The band gap is 0.4 eV for LiMgBi and 2.41 eV for Li2PbGeS4.